{"formula": "SnO2 (at 600 nm, cassiterite, mean over natural grains, unpolarised light)", "source": "measured", "reflectance [%]": 11.8}
{"formula": "Cu3BiS3 (P212121, at 580 nm, wittichenite, R2, maximum polarisation)", "source": "measured", "reflectance [%]": 35.3}
{"formula": "Pd (polycrystal, at 200 nm, fcc, polished, approximate, read from a curve)", "source": "measured", "reflectance [%]": 30}
{"formula": "Pb4Bi6S13 (at 640 nm, cannizzarite, R1, lower of two polarisations, natural mineral)", "source": "measured", "reflectance [%]": 47.3}